Measured properties

| compound | Poisson's ratio, measured |
|---|---|
| Fe (polycrystal, annealed, commercial purity) | 0.29 |
| Si3N4 (ceramic, sintered, density 3.18 g/cm3, 296 K) | 0.24 |
| Zn (P63/mmc, hcp, 298 K) | 0.24 |
| Si3N4 (ceramic, commercial roll ceramic, FCT FSN 10, 298 K) | 0.28 |
| C (Fd-3m, diamond, indenter tip) | 0.07 |
| Ca3Al2(SiO4)3 (grossular garnet, isotropic average from elastic moduli, 300 K) | 0.237 |
| Pb (isotropic) | 0.43 |
| BeO (298 K) | 0.237 |
| Pt (commercially pure, annealed) | 0.39 |
| Si3N4 (ceramic, hot pressed, approximate, 298 K) | 0.28 |
| Si3N4 | 0.27 |
| Si3N4 (298 K) | 0.3 |
| SiC (ceramic, pressureless sintered, 293 K) | 0.14 |
| Ge ((100) face, in-plane ratio, from elastic compliances, along [100]) | 0.273 |
| B4C (R-3m) | 0.18 |
| Ga (pseudotetragonal, 273 K) | 0.235 |
| Zn (298 K) | 0.25 |
| NaCl (isotropic aggregate average, 450 K) | 0.262 |
| Al65Cu20Fe15 (icosahedral quasicrystal, 298 K) | 0.232 |
| Al2O3 (ruby, Cr-doped laser rod) | 0.25 |
| NiAl (Pm-3m, B2, 298 K) | 0.313 |
| LaPO4 (monazite) | 0.28 |
| Ag (Fm-3m, fcc (A1)) | 0.363 |
| NaCl (rocksalt) | 0.26 |